The conduction band of Pb5Sb8S17 lies approximately 1.5 eV above its valence band.

How wide is the gap in Nd4InSbS9? It's approximately 2.12 eV.